CsCl is an insulator whose forbidden gap is about 8.3 eV.

E_g(CsCdTmTe3) = 2.01 eV.